Values from experiment

| compound | activation energy of diffusion [eV], measured |
|---|---|
| Si (for B) | 3.6 |
| V (Im-3m, bcc, dilute limit, for T) | 0.094 |
| GaAs (F-43m, zincblende, for Li) | 1 |
| Ge (for Ga, 827 to 1189 K) | 3.3 |
| Ge (Fd-3m, diamond, lattice self-diffusion, for Ge) | 3.1 |
| SiO2 (amorphous, film, second of two listed data sets, for Au) | 2.1 |
| KBr (thermal anneal, no irradiation, for Mg, 673 to 883 K) | 1.2 |
| Ta (for N, 463 to 623 K) | 1.6 |
| Fe (γ, for C, 1073 to 1273 K) | 1.4 |
| KCl (vacancy pair component, for Cl, 816 to 1020 K) | 2.4 |
| Si (interstitial component, for Au, 973 to 1573 K) | 0.39 |
| Mo (for O) | 0.95 |
| Fe (Fm-3m, fcc, for Fe) | 2.9 |
| Si (transient enhanced diffusion in SPE-grown supersaturated alloy, not equilibrium diffusion, for Bi) | 2 |
| SiO2 (amorphous, silica glass, for He, 297 to 1307 K) | 0.29 |
| Th (α, for Th) | 3.3 |
| SiO2 (amorphous, vitreous, type I vitreous silica, for Na, 523 to 873 K) | 1.1 |
| SiO2 (amorphous, fused silica, network diffusion, for O) | 3.1 |
| Si (intrinsic, from gallium-rich epitaxial layer, for Ga) | 3.4 |
| CdTe (for Bi, 573 to 723 K) | 0.5 |
| Cu (fcc, for Cu) | 2.1 |
| NaCl (Fm-3m, NaCl type, for Cl, 773 to 1023 K) | 2.1 |
| Cd (P63/mmc, polycrystal, hcp, for Cd, 473 to 553 K) | 0.81 |
| Nb (for Fe) | 3.4 |